Reported measurements

formula, source, saturation magnetisation [T]
Co68.6Fe4.5V1.9Si10B15 (amorphous), measured, 0.69
"CuFe2O4 (polycrystal, 173 K)", measured, 0.383
"Pr2Fe17 (R-3m, Th2Zn17 type, 1.2 K)", measured, 1.69
"Dy (along [11-20], 0 K)", measured, 3.71
"Y3Al0.75Fe4.25O12 (Ia-3d, garnet)", measured, 0.067
"Fe3O4 (Fd-3m, spinel, approximate value, 290 K)", measured, 0.6
"(MnO)27(MgO)30(Fe2O3)43 (nominal oxide composition, 300 K)", measured, 0.138
"Ni2MnGa (14M martensite, nominal composition)", measured, 0.603
Cu2MnAl (0 K), measured, 0.912
"Fe2O3 (powder, γ (maghemite), acicular recording particles)", measured, 0.465
"CoPt (L1_0, 298 K)", measured, 0.99
"Fe72Si28 (amorphous, film)", measured, 1.2
"BaSc0.4Fe11.6O19 (film, magnetoplumbite, 2.2 um thick)", measured, 0.369
"Fe4N (film, γ', polycrystalline, 91 nm thick, 300 K)", measured, 1.33
SrFe12O19 (293 K), measured, 0.427
Fe (annealed), measured, 2.17
"Fe (Im-3m, bcc (α), 0 K)", measured, 2.21
MnFe2O4 (0 K), measured, 0.704
"Fe0.78Al0.22 (saturation induction Bs, 12 wt% Al)", measured, 1.45
"SrCr6Fe6O19 (P63/mmc, magnetoplumbite, 293 K)", measured, 0.045
BaFe12O19 (magnetoplumbite (M-type)), measured, 0.475
MgFe2O4 (0 K), measured, 0.18
"Fe2O3 (powder, γ, cubic spinel structure)", measured, 0.503
"Y3Ga0.9In0.15Fe3.95O12 (Ia-3d, garnet, 293 K)", measured, 0.046